compound, source, density [g/cm³]
TeBr4 (288 K), lab-measured, 4.3
Pb5(AsO4)3Cl (mimetesite), lab-measured, 7.1
PuP (fcc), lab-measured, 9.9
Er, lab-measured, 9
"CuCl (nantokite, cubic)", lab-measured, 4.1
W (drawn wire), lab-measured, 19
"PbF2 (one of two values, 293 K)", lab-measured, 8.2
"CaHAsO4(H2O) (Pbcn, haidingerite)", lab-measured, 3
Ce2S3 (α), lab-measured, 5.2
"In (body-centred tetragonal, 298 K)", lab-measured, 7.3
"Fe0.924O (wustite, periclase group)", lab-measured, 5.7
Gd2C3 (body-centred cubic), lab-measured, 8
"Zn3N2 (cubic, Tl2O3 type)", lab-measured, 6.4
"Zr (Im-3m, β (bcc))", lab-measured, 6.4
"K2CdSnS4 (monoclinic, calculated from lattice parameters)", lab-measured, 3.2
CeS (cubic), lab-measured, 6